| Material | Band gap (eV) |
|---|---|
| K3Ta2AsS11 | 2.21 |
| KBiFe2O5 | 1.6 |